Measured properties

## PrH3(SeO3)2(Se2O5)
Measured results
unit cell: a = 12.933 Å, b = 7.334 Å, c = 10.811 Å

## Ge2Sb2Te5 (trigonal)
Measured results
unit cell: a = 4.225 Å

## Cu1.1Fe1.2S2 (Pn-3m, putoranite)
Measured results
unit cell: a = 5.3 Å

## Na2C60 (powder, simple cubic)
Measured results
unit cell: a = 14.189 Å

## FeSi (P213, cubic)
Measured results
unit cell: a = 4.48 Å

## Na6Pb4(SO4)6F2 (P63cm, apatite)
Measured results
unit cell: a = 9.63 Å, c = 7.11 Å

## Y0.7Gd0.3Ba2Cu3O6.68 (polycrystal, orthorhombic)
Measured results
unit cell: a = 3.835 Å, b = 3.887 Å, c = 11.559 Å

## Co2SiO4 (Fd-3m, γ (spinel), 296 K)
Measured results
unit cell: a = 8.139 Å

## Li2Mg2(WO4)3
Measured results
unit cell: a = 5.113 Å, b = 10.462 Å, c = 17.612 Å

## Ir (fcc)
Measured results
unit cell: a = 3.838 Å

## CoGa2S4 (I-4, α)
Measured results
unit cell: a = 5.254 Å, c = 10.393 Å

## NH4Al(SO4)2(H2O)12 (Pa-3, cubic alum)
Measured results
unit cell: a = 12.18 Å

## Bi8Se9
Measured results
unit cell: a = 4.16 Å, c = 97.4 Å

## ThSiO4 (I41/amd, thorite, synthetic, higher-temperature synthesis)
Measured results
unit cell: a = 7.08 Å, c = 6.31 Å

## LaMnO3 (orthorhombic perovskite, 298 K)
Measured results
unit cell: a = 5.537 Å, b = 5.743 Å, c = 7.695 Å

## Ni2Si (high-temperature hexagonal)
Measured results
unit cell: a = 3.797 Å

## Fe2O3 (γ, tetragonal spinel superstructure, tetragonal vacancy-ordered cell, c/a = 3)
Measured results
unit cell: a = 8.33 Å

## NaNO3 (R-3c, soda-niter)
Measured results
unit cell: a = 5.08 Å, c = 16.84 Å

## NiZn (Pm-3m, β, CsCl type, high-temperature phase, above 890°)
Measured results
unit cell: a = 2.914 Å

## Ti5Si3 (hexagonal)
Measured results
unit cell: a = 7.448 Å

## Cu2PbGeS4 (trigonal)
Measured results
unit cell: a = 6.125 Å, c = 15.333 Å

## Th2S5 (tetragonal, Th2S5 type)
Measured results
unit cell: a = 10.8 Å, c = 10.2 Å

## La1.8Na0.2CuO4 (I4/mmm)
Measured results
unit cell: a = 3.78 Å, c = 13.187 Å

## CrSi (cubic)
Measured results
unit cell: a = 4.629 Å

## Mn2O3 (tetragonal)
Measured results
unit cell: a = 8.1 Å, c = 9.4 Å

## Tm3Fe5O12
Measured results
unit cell: a = 12.327 Å

## TlBa2CaCu2O7 (P4/mmm)
Measured results
unit cell: a = 3.833 Å, c = 12.68 Å

## YbMnO3 (P63cm, powder, hexagonal)
Measured results
unit cell: a = 6.042 Å, c = 11.328 Å

## CaMnFe(PO4)2(OH)(H2O)2 (wilhelmvierlingite)
Measured results
unit cell: a = 14.8 Å, b = 18.7 Å, c = 7.31 Å

## Al3Sc (Pm-3m, L1_2)
Measured results
unit cell: a = 4.104 Å

## CuSnCrS4 (cubic)
Measured results
unit cell: a = 10.175 Å

## Li10.35Si1.35P1.65S12 (tetragonal)
Measured results
unit cell: a = 8.67 Å, c = 12.536 Å